Values from experiment

## Al2O3 (sapphire, 298 K)
Experimental results
elastic constant C44: 146 GPa

## C (graphite)
Experimental results
elastic constant C44: 4 GPa